When Ni0.78Cr0.22 (80 Ni, 20 Cr, taken as weight percent, 293 K) is measured, the heat capacity is 25.4 J/(mol K).

Researchers measured Be (hexagonal) and found that its heat capacity is 17.1 J/(mol K).

Researchers measured AgBr (273 K) and found that its heat capacity is 55 J/(mol K).

When NaI (298 K) is measured, the heat capacity is 52.083 J/(mol K).

Researchers measured PbO2 and found that its heat capacity is 60.99 J/(mol K).

Researchers measured Te (293 to 373 K) and found that its heat capacity is 25.9 J/(mol K).

When Ni (mean value from 0 C) is measured, the heat capacity is 27 J/(mol K).

Researchers measured Ag (298 K) and found that its heat capacity is 25.8 J/(mol K).

When Ca16Al16Si24O80(OH)16 (298.15 K) is measured, the heat capacity is 2648.9 J/(mol K).

Researchers measured Au (Regnault 1840s value) and found that its heat capacity is 26.73 J/(mol K).

When Hf (293 K) is measured, the heat capacity is 24.6 J/(mol K).

When BeCl2 (alpha, 298 K) is measured, the heat capacity is 64.85 J/(mol K).